compound & method & Young's modulus [GPa] \\
\hline
CoSb3 (Im-3, skutterudite, 99% dense, 298 K) & experiment & 148 \\
W (773 K) & experiment & 390 \\
Y2O3 (Raytran commercial grade) & experiment & 164 \\
Ti3SiC2 (P63/mmc, film, indentation modulus, levelled-out value at higher loads, ~0.6 um film; higher at low load) & experiment & 280 \\
Yb0.35Co4Sb12 (filled skutterudite, n-type) & experiment & 137 \\
SiO2 (amorphous, fused silica, 1173 K) & experiment & 82 \\
Al2O3 (ceramic, ceramic of density 3.8 g/cm3, 293 K) & experiment & 345 \\
Ag (along [110]) & experiment & 81 \\
MgO (polycrystal) & experiment & 307 \\
SiC (ceramic, commercial material, 293 K) & experiment & 345 \\
W (298 K) & experiment & 386 \\
C (Fd-3m, diamond, approximate round value) & experiment & 1000 \\
Hf (533 K) & experiment & 106 \\
Fe3Al & experiment & 140 \\
MgO (ceramic, periclase, dense technical ceramic) & experiment & 250 \\
Cu (polycrystal, fcc, hard-drawn bar) & experiment & 108 \\
Cu (polycrystal, drawn rod) & experiment & 123 \\
SiC (ceramic, sintered, 1473 K) & experiment & 370 \\
Co0.4930Al0.5030 (Pm-3m, polycrystal, B2, 783 K) & experiment & 263 \\
Ni0.49Fe0.51 & experiment & 200 \\
Y3Al5O12 (ceramic, garnet) & experiment & 300 \\
Mg3Zn3Y2 (W phase, phase within cast Mg-Zn-Y-Mn alloy, 5 mN load) & experiment & 56 \\
Ni0.812Cu0.188 (polycrystal, wire annealed at 700 C, 292 K) & experiment & 185 \\
C (Fd-3m, diamond, derived from measured elastic constants, along [100]) & experiment & 1050 \\